Bi2Sr2CuO6 (2201, approximate) | experimental | superconducting temperature 10 K
TaRe3 (I-43m, α-Mn type (χ phase)) | experimental | superconducting temperature 4.75 K
BaPb0.7Bi0.3O3 (distorted perovskite, maximum of the solid solution, composition approximate) | experimental | superconducting temperature 13 K
ZrNb6 | experimental | superconducting temperature 10.8 K